S6(NH)2 (orthorhombic) was studied experimentally, and its unit cell equals a = 7.87 Å, b = 12.83 Å, c = 7.38 Å. SrPb2I6(H2O)7 (I41/amd) was studied experimentally, and its unit cell equals a = 11.77 Å, c = 17.32 Å. As measured, PdSn (oP8) is found to have a unit cell of a = 6.13 Å. BaMgF4 was studied experimentally, and its unit cell equals a = 5.81 Å, b = 14.509 Å, c = 4.125 Å.